[experimental] PbTiO3 (ceramic, approximate): static permittivity = 200
[experimental] GaAs: static permittivity = 13
[experimental] Al2O3 (ceramic, 293 K): static permittivity = 9.4
[experimental] Ba0.6Sr0.4TiO3 (film, at 100 kHz, doped with 5 mol% Mg, 0.26 um thick, 298 K): static permittivity = 386
[experimental] Al2O3 (amorphous, film, approximate, dc-magnetron sputtered): static permittivity = 8
[experimental] Li3.04Mg2NbO6 (ceramic, microwave frequency): static permittivity = 16
[experimental] SrTiO3 (18O-substituted crystal, 1 bar, 293 K): static permittivity = 348
[experimental] LiNbO3 (unclamped, congruent, 1 mol% ZrO2, along a, 298 K): static permittivity = 84
[experimental] SiO2 (amorphous, fused quartz fiber, at 1 MHz): static permittivity = 4
[experimental] FeCO3 (siderite, at about 100 MHz, along c): static permittivity = 6.9
[experimental] Ba2Ti9O20 (ceramic, at microwave frequency, made from BaTi4O9 and TiO2): static permittivity = 39
[experimental] KF (Fm-3m, NaCl type): static permittivity = 5.5
[experimental] Sr(Bi0.9Nd0.1)8Ti7O27 (ceramic, microwave frequency): static permittivity = 97
[experimental] Ba3ZnTa2O9 (ceramic, perovskite, 1% Mn added, at 11.4 GHz): static permittivity = 30
[experimental] I2 (5x10^4-10^7 Hz, along b, 298 K): static permittivity = 3
[experimental] BaSO4 (principal axis II): static permittivity = 12
[experimental] Al2O3 (ceramic, microwave, about 10 GHz): static permittivity = 9.5
[experimental] Ba4.2Sm4.6La4.6Ti18O54 (ceramic, at microwave frequencies): static permittivity = 93
[experimental] Al2O3 (film, 60 nm gate dielectric film): static permittivity = 9
[experimental] Sr0.15Ba0.85Yb0.5Ta0.5O3 (ceramic, at microwave (GHz) frequency): static permittivity = 31
[experimental] Bi12GeO20 (cubic, clamped): static permittivity = 38
[experimental] SiO2 (amorphous, film, anodic passive film on the metal): static permittivity = 3.8
[experimental] Ba3ZnNb2O9 (ceramic, complex perovskite, microwave, about 10 GHz, single-phase): static permittivity = 41
[experimental] Sm2SrZnO5 (ceramic, microwave frequency): static permittivity = 24
[experimental] Sr2Bi4Ti5O18 (ceramic, five-layer Aurivillius, sol-gel, sintered at 1050 C, 94% dense, 298 K): static permittivity = 319
[experimental] Ba2Ti9O20 (ceramic, microwave frequency, citrate route, sintered 1300 C/10 h): static permittivity = 37
[experimental] BaTiO3 (ceramic, poled ceramic): static permittivity = 1700
[experimental] RbH2AsO4 (constant strain (clamped), along c): static permittivity = 24
[experimental] CaSO4 (anhydrite, mean value for natural mineral): static permittivity = 6.5
[experimental] Al2O3 (ruby, at 10 kHz, Cr-doped (ruby), along c, 293 K): static permittivity = 11
[experimental] CaF2 (Fm-3m, fluorite, 80 K): static permittivity = 6.4
[experimental] TiO2 (P42/mnm, rutile, at about 5 GHz, along c, 298 K): static permittivity = 165